compound	size of the valence band offset (lab-measured) [eV]
Al2O3 (film, with Si)	2.9
Ga2O3 (plasma-enhanced ALD SiO2 film, with SiO2)	0.43
MoS2 (atomically thin van der Waals heterostructure, with MoTe2)	0.9
Si ((111) face, ultrathin oxide, 1000 C dry oxidation, with SiO2, Si's edge is higher)	4.36
InAs ((110) face, amorphous Si overlayer, with Si)	0.15
Si ((100) face, conventional thermal oxide, with SiO2)	4.7
Ge ((110) face, amorphous Ge deposited on cleaved GaAs at 20 C, with GaAs)	0.65
Ge ((111) face, probably less accurate; Ge vacuum-deposited on cleaved Si(111) 2x1, with Si, Ge's edge is higher)	0.2
GaAs (with HfO2, GaAs's edge is higher)	2.1
AlSb (averaged from measurements, with GaSb, GaSb's edge is higher)	0.38
Al2O3 (film, with Si, Si's edge is higher)	3.75
ZrO2 (with Si)	3